Experimental results

Researchers measured Sr (3p1/2, for Sr) and found that its core-level binding energy is 280.3 eV.
When Mo2O5 (3d3/2, for Mo) is measured, the core-level binding energy is 234.9 eV.
When Li2O (O 1s, in surface layer on cycled TiSnSb electrode, C 1s at 285.0 eV, for O) is measured, the core-level binding energy is 528.7 eV.
When KI (2p3/2, for K) is measured, the core-level binding energy is 293.3 eV.
Researchers measured Cr2O3 (2p3/2, referenced to adventitious C 1s = 284.6 eV, for Cr) and found that its core-level binding energy is 576.3 eV.
Researchers measured SnF4 (Sn 4d, referenced to Au 4f5/2 at 87.0 eV, for Sn) and found that its core-level binding energy is 27 eV.
When YBa2Cu3O6.5 (tetragonal, 4p, relative to Fermi level, for Y) is measured, the core-level binding energy is 24 eV.
When BiOI (Bi 4f7/2, (001)-oriented nanosheets, for Bi) is measured, the core-level binding energy is 159.52 eV.